Measured properties

Q: What density has been measured for LiNO3?
A: 2.37 g/cm³.

Task: give the experimental result for MgTiO3 (hexagonal).
Answer: density 3.91 g/cm³

Task: give the experimental result for Na2LiFeSi6O15 (Cmce, emeleusite, directly measured).
Answer: density 2.76 g/cm³

Task: give the experimental result for W3O (Pm-3n, A15).
Answer: density 14.8 g/cm³

Task: give the experimental result for Pb2P2Se6.
Answer: density 6.14 g/cm³

Task: give the experimental result for CdSO4 (orthorhombic).
Answer: density 4.691 g/cm³

Q: What density has been measured for Cu2HgSiTe4 (I-42m, stannite, 300 K)?
A: 6.551 g/cm³.

Q: What density has been measured for MnFe(SiO3)2 (P-1, pyroxmangite, 298 K)?
A: 3.817 g/cm³.